Laboratory data

According to lab measurements, MgSiO3 (perovskite, Pbnm setting) has a unit cell of a = 4.78 Å, b = 4.93 Å, c = 6.9 Å.

In the laboratory, FeB (B27) shows a unit cell of c = 2.95 Å.

According to lab measurements, BiFeO3 (R3c, powder, rhombohedral) has a unit cell of a = 5.58 Å, c = 13.86 Å.

According to lab measurements, Nb21S8 (Nb21S8 type, tI58) has a unit cell of a = 16.79 Å, c = 3.36 Å.

In the laboratory, (NH4)2AgI3 (K2AgI3 type) shows a unit cell of a = 21.3 Å, b = 10.9 Å, c = 4.6 Å.

According to lab measurements, Cs2EuNb6Cl18 (R-3) has a unit cell of a = 9.58 Å, c = 26.52 Å.

According to lab measurements, Sm (rhombohedral-h.c.p., below 917 C, 298 K) has a unit cell of a = 3.62 Å, c = 26.25 Å.

According to lab measurements, Cs2TlVF6 (Fm-3m, cubic elpasolite) has a unit cell of a = 9.23 Å.